Laboratory data

Experiments find that Dy3Ru4Al12 (P63/mmc, Gd3Ru4Al12 type, Curie-Weiss fit above 100 K, for Dy, along a) has an effective paramagnetic moment of 10.1 μB. Experiment gives Pr0.9Co4Sb10.2Sn1.8 (Im-3, filled skutterudite, for Pr) an effective paramagnetic moment of 3.43 μB. Experiments find that SmCo2Ge2 (for Sm) has an effective paramagnetic moment of 1.12 μB. Experiments find that CoCl2 (fit above 400 K, for Co) has an effective paramagnetic moment of 5.05 μB. Experiments find that TbCo4B (for Co) has an effective paramagnetic moment of 2.27 μB. Experiments find that Fe2O3 (amorphous, film, made by aerosol thermal decomposition, for Fe) has an effective paramagnetic moment of 2.5 μB. Experiments find that VF2 (P42/mnm, rutile, for V) has an effective paramagnetic moment of 3.79 μB. Experiment gives UPS (P4/nmm, PbFCl type, for U) an effective paramagnetic moment of 3.1 μB. Experiments find that ZnCr2O4 (spinel, for Cr) has an effective paramagnetic moment of 3.7 μB. Experiments find that DyAl2 (for Dy) has an effective paramagnetic moment of 10.7 μB. Experiments find that YBa2Cu3O7 (polycrystal, orthorhombic, fit includes temperature-independent susceptibility, for Cu) has an effective paramagnetic moment of 0.29 μB. Experiments find that K2TcCl6 (Fm-3m, face-centred cubic, K2PtCl6 type, from Curie-Weiss fit, for Tc) has an effective paramagnetic moment of 4.3 μB. Experiments find that NdCo2B2 (for Nd) has an effective paramagnetic moment of 3.59 μB. Experiments find that UIr4Al15 (Curie-Weiss fit, 0.1 T, for U) has an effective paramagnetic moment of 2.65 μB. Experiments find that HoBa2Cu3O6.8 (ceramic, for Ho) has an effective paramagnetic moment of 10.2 μB. Experiments find that K4MnCl6 (R-3c, powder, K4CdCl6 type, for Mn) has an effective paramagnetic moment of 6.2 μB. Experiment gives Ni(NH3)6Cl2 (for Ni, 300 K) an effective paramagnetic moment of 3.1 μB. Experiments find that Yb0.95Sc0.05CuAl (P-62m, Fe2P type, high-temperature Curie-Weiss fit, up to 1000 K, for Yb) has an effective paramagnetic moment of 4.3 μB. Experiment gives Gd (hexagonal, from Curie constant, for Gd) an effective paramagnetic moment of 7.96 μB. Experiment gives Na2CuF4 (from Curie-Weiss law, for Cu) an effective paramagnetic moment of 1.98 μB. Experiment gives TmAs (Fm-3m, NaCl type, for Tm) an effective paramagnetic moment of 7.6 μB. Experiment gives Fe3C (Pnma, cementite, D0_11, for Fe) an effective paramagnetic moment of 3.89 μB. Experiments find that TmBa2Cu3O7 (oxygen deficiency delta unspecified; Curie-Weiss fit, for Tm) has an effective paramagnetic moment of 7.96 μB. Experiments find that Pr1.2Ba1.8Cu3O7 (Cu moment neglected, oxygenated, nominal oxygen content, for Pr) has an effective paramagnetic moment of 2.86 μB. Experiment gives MnWO4 (for Mn) an effective paramagnetic moment of 6.1 μB. Experiments find that NdGa2 (P6/mmm, AlB2 type, for Nd) has an effective paramagnetic moment of 3.7 μB. Experiments find that UBe13 (Fm-3c, NaZn13 type, one of two Curie-Weiss regions, break at 200 K, for U) has an effective paramagnetic moment of 2.99 μB. Experiments find that VI2 (for V, 288 K) has an effective paramagnetic moment of 3.21 μB. Experiments find that Li2MnF5 (powder, for Mn) has an effective paramagnetic moment of 4.58 μB. Experiment gives DyNi2B2C (for Dy, along c, 2 to 300 K) an effective paramagnetic moment of 10.4 μB. Experiments find that EuZn (Pm-3m, CsCl type, for Eu) has an effective paramagnetic moment of 7.82 μB. Experiments find that Mn3Zn0.3Co0.7N (Pm-3m, polycrystal, antiperovskite, for Mn) has an effective paramagnetic moment of 3.41 μB.